Cu (film, at 23.84 nm) by measurement -> refractive index 0.954
Mn3Al2Si3O12 (at 589 nm, garnet) by measurement -> refractive index 1.8
(NH4)2Co(SO4)2(H2O)6 (at 486 nm, least principal value) by measurement -> refractive index 1.4981
LiNbO3 (at 404.7 nm, 5 mol% MgO-doped, congruent melt, Li/Nb = 0.946, along c) by measurement -> refractive index 2.3111
H2Ca5(AsO4)4(H2O)9 (at 589 nm, least principal value) by measurement -> refractive index 1.562
SiC (R3m, at 589 nm, 15R, in the basal plane) by measurement -> refractive index 2.6503
(UO2)2CO3(OH)2(H2O)4 (P21/c, at 589 nm, oswaldpeetersite, least principal value) by measurement -> refractive index 1.583
Na3Li3Al2F12 (Ia-3d, at 671 nm, cryolithionite, garnet type) by measurement -> refractive index 1.3382
Ca5(PO4)3F (P63/m, apatite) by measurement -> refractive index 1.63
InSb (F-43m, at 7000 nm, zincblende, near band-gap wavelength) by measurement -> refractive index 4.2
Na2Si2Al2O8(H2O) (at 589 nm, least principal value) by measurement -> refractive index 1.503
PbO (average over directions) by measurement -> refractive index 2.61
TiO2 (Pbca, at 589 nm, brookite, least principal value) by measurement -> refractive index 2.58
Ca(UO2)3(MoO4)3(OH)2(H2O)8 (at 589 nm, calcurmolite, single value) by measurement -> refractive index 1.8215
BaB2O4 (β, in the basal plane) by measurement -> refractive index 1.66
Al2O3 (R-3c, at 132275 nm, sapphire, along c) by measurement -> refractive index 3.451